CaCO3 (calcite, approximate value for rock-forming mineral) | experimental | thermal conductivity 3.1 W/(m K)
V (Im-3m, bcc, 273 to 373 K) | experimental | thermal conductivity 31.6 W/(m K)